Values from experiment

| formula | static permittivity, experimental |
|---|---|
| Na2Mo2O7 (ceramic, β, at 8.415 GHz, sintered at 575 °C) | 12.9 |
| LiTaO3 (trigonal, along a) | 52 |
| CdSe (unclamped, in the basal plane) | 9.7 |
| PbBi2Nb2O9 (ceramic, small-signal, approximate, 298 K) | 170 |
| Al2O3 (at 1 THz) | 9.28 |
| ZnTe (F-43m, zincblende, clamped) | 10.1 |
| KNbO3 (perovskite, orthorhombic mm2, along a) | 140 |
| Ba2Sr2Sm2Ti6.5Ta3.5O28.75 (ceramic, at microwave frequency) | 114 |
| Ta2O5 (film, anodic oxide in electrolytic capacitor) | 26 |
| MnNb2O6 (5-500 kHz, along a, 298 K) | 17.4 |
| KH2AsO4 (constant strain (clamped), along c) | 19 |
| Al2O3 (alumina substrate material) | 10.1 |
| Hg0.72Cd0.28Te (77 K) | 16.7 |
| KH2PO4 (at 9.4 GHz, along a, 298 K) | 42.3 |
| GaAs (component for shear acoustic mode, 300 K) | 13.5 |
| CaGa12O19 (hexagonal) | 9.7 |
| NaCl (Fm-3m, rock salt) | 6 |
| CuBr (at 3 MHz, 293 K) | 8 |
| K2Mn2(SO4)3 (langbeinite structure, 298 K) | 8.7 |
| GaAs (at 0.5 THz) | 12.9 |
| LiF | 8.96 |
| Ca3Sr2Nb2TiO12 (ceramic, at 3.5 GHz) | 54 |
| BiNbO4 (ceramic, at 4.8 GHz) | 41.5 |
| Nd2BaZn0.9Cu0.1O5 (ceramic, microwave frequency) | 22.4 |